Reported measurements

According to lab measurements, Cu has a heat capacity of 24.46 J/(mol K).

According to lab measurements, Cd has a heat capacity of 26.8 J/(mol K).

According to lab measurements, Fe (Im-3m, bcc, 99.94% Fe, annealed in hydrogen, 295.1 K) has a heat capacity of 24.91 J/(mol K).

In the laboratory, AlF3 (alpha, 298 K) shows a heat capacity of 74.85 J/(mol K).

According to lab measurements, Cu (polycrystal, cast commercial copper, 99.95% min Cu+Ag) has a heat capacity of 24.5 J/(mol K).

In the laboratory, CF1.125 ((CF)n graphite fluoride, 300 K) shows a heat capacity of 27.57 J/(mol K).

According to lab measurements, K2SO4 (298 K) has a heat capacity of 130.01 J/(mol K).

According to lab measurements, Cr (298.15 K) has a heat capacity of 23.94 J/(mol K).